According to lab measurements, (NPF2)3 has a heat of fusion of 5.2 kcal/mol.
According to lab measurements, ReOF5 has a heat of fusion of 1.2 kcal/mol.
According to lab measurements, Yb has a heat of fusion of 1.831 kcal/mol.
In the laboratory, Tm shows a heat of fusion of 4.22 kcal/mol.
In the laboratory, CaSiO3 (high-temperature form (SOL-B)) shows a heat of fusion of 13.4 kcal/mol.
In the laboratory, CeTl3 (Pm-3m, AuCu3 type) shows a heat of fusion of 18.01 kcal/mol.
According to lab measurements, AsF3 has a heat of fusion of 2.48 kcal/mol.
In the laboratory, N2O5 (solid) shows a heat of fusion of 8.28 kcal/mol.
In the laboratory, Ga (orthorhombic) shows a heat of fusion of 1.3 kcal/mol.
According to lab measurements, In (distorted cubic close-packed) has a heat of fusion of 0.78 kcal/mol.
In the laboratory, YbPb3 (Pm-3m, AuCu3 type) shows a heat of fusion of 13.08 kcal/mol.
According to lab measurements, Ne (solid) has a heat of fusion of 0.078 kcal/mol.
In the laboratory, Eu shows a heat of fusion of 2.201 kcal/mol.
In the laboratory, Sn (white) shows a heat of fusion of 1.69 kcal/mol.
According to lab measurements, Li2SiO3 has a heat of fusion of 7.24 kcal/mol.
According to lab measurements, CO2 (solid) has a heat of fusion of 1.99 kcal/mol.